Values from experiment

Experiments find that LiTaS2 has a unit cell of a = 3.34 Å.
Experiment gives Zn3Pb3TeP2O14 (kuksite, trigonal, mineral sample) a unit cell of a = 8.392 Å, c = 5.204 Å.
Experiments find that TbMn2O5 has a unit cell of a = 7.325 Å, b = 8.517 Å, c = 5.675 Å.
Experiments find that Pb0.884Cd0.116Te (powder, smoothed fit to measured a(T), 150 K) has a unit cell of a = 6.392 Å.
Experiment gives K2ZrSi3O9(H2O) (umbite) a unit cell of a = 10.208 Å, b = 13.241 Å, c = 7.174 Å.
Experiments find that Rb2FeF5 has a unit cell of a = 7.565 Å, b = 5.81 Å, c = 12.002 Å.
Experiments find that Ag2Ba6CdSn4S16 (cubic) has a unit cell of a = 14.738 Å.
Experiment gives Yb2Si2O7 (monoclinic, C2/m) a unit cell of a = 6.802 Å, b = 8.875 Å, c = 4.703 Å.
Experiment gives NaNbO3 (orthorhombic perovskite, subcell) a unit cell of c = 3.885 Å.
Experiments find that Ba10(P0.50Mn0.50O4)6F2 (P63/m, apatite) has a unit cell of a = 10.247 Å, c = 7.784 Å.
Experiment gives BF3(H2O)2 (BaSO4 type) a unit cell of a = 8.7 Å, b = 5.6 Å, c = 7.3 Å.
Experiments find that SnP2O7 (K6_1 type, cubic) has a unit cell of a = 8 Å.
Experiments find that K0.53Mn2.37Fe1.24(PO4)3 (alluaudite type) has a unit cell of a = 12.272 Å, b = 12.606 Å, c = 6.416 Å.
Experiments find that Cr5Al8 (R3m, D8_10 (Cr5Al8 type), hexagonal setting) has a unit cell of a = 12.7 Å, c = 7.9 Å.
Experiments find that K0.5Na0.5NbO3 (ceramic, perovskite, monoclinic cell) has a unit cell of a = 3.999 Å, b = 3.942 Å, c = 4.002 Å.
Experiments find that Ta5Mn79Si16 (R-3, R-phase, approximate composition, hexagonal axes) has a unit cell of a = 10.86 Å, c = 19.19 Å.